| compound | Curie-Weiss temperature [K], experimental |
|---|---|
| YbCo2Zn19.74Cd0.26 (fitted above 100 K, along [111]) | -6.5 |
| FeCr2S4 (spinel) | -290 |
| Co1.62Zn0.38SnO4 (Fd-3m, spinel, fit 250-1200 K) | -107 |
| MnAs | 310 |
| CeTl3 (Pm-3m, AuCu3 type) | -9 |
| Pr3Ni | -24 |
| CrCl2(H2O)4 | 0 |
| UBe13 (Fm-3c, polycrystal, NaZn13 type, Curie-Weiss fit above 200 K) | -68 |